Laboratory data

Experiment gives NH4H2AsO4 (constant strain, in the basal plane) a static permittivity of 74.

Experiment gives CrF3(H2O)4 (powder, at 63 MHz, powder value converted to compact solid, 291 K) a static permittivity of 6.8.